Reported measurements

formula	melting point (experimental) [K]
Eu2O3	2603